| compound | cohesive energy [kJ/mol], lab-measured |
|---|---|
| Os | 783 |
| Co (heat of sublimation at 298 K, 298 K) | 439 |
| Pt (standard enthalpy of atomisation from the element's standard state, not 0 K energy) | 566 |
| Ge (standard enthalpy of atomisation at 298 K, 298 K) | 375 |
| K (sublimation enthalpy, 298 K) | 88 |
| Be (atomisation enthalpy at 25 C, 298 K) | 324 |
| Nb (heat of sublimation) | 722 |
| Cd (enthalpy of atomisation at 298.15 K, 298 K) | 111.56 |
| Ru (sublimation enthalpy at 298 K, 298 K) | 650.6 |
| Dy (atomization enthalpy at 298 K, not 0 K, 298 K) | 290.4 |
| Mo (sublimation enthalpy to atoms at 298 K, 298 K) | 658.1 |
| Eu (standard enthalpy of atomization) | 177 |
| Rb (sublimation enthalpy) | 83.3 |
| Ir (standard enthalpy of atomisation) | 665.2 |
| P (enthalpy of atomisation at 298 K, 298 K) | 314 |
| Sc (standard enthalpy of atomisation, 298 K) | 382 |
| Eu (standard enthalpy of atomisation from the element's standard state, not 0 K energy) | 175 |